compound	refractive index (experimental)
ZnSiF6(H2O)6 (at 486 nm, in the basal plane)	1.386
PbMoO4 (at 589 nm, wulfenite, along c)	2.28
Si3N4 (amorphous, transparent range)	2
SiO2 (at 500 nm, quartz, wavelength approximate)	1.55